Researchers measured SnO2 (film, 3e+20 carriers per cm³, Sb-doped, 500 nm film on SiO2-coated glass, Hall) and found that its electron mobility is 4.2 cm²/(V s). Researchers measured GaN (film, 5e+18 carriers per cm³, Si-doped, in the basal plane, Hall, 300 K) and found that its electron mobility is 245 cm²/(V s). Researchers measured InAs (film, undoped n-type, MBE layer 6-10 um thick on GaAs, Hall, 77 K) and found that its electron mobility is 40000 cm²/(V s). Researchers measured SiC (P63mc, 4H, n-type, N-doped about 1e17 cm-3, maximum value, Hall, 100 K) and found that its electron mobility is 1000 cm²/(V s).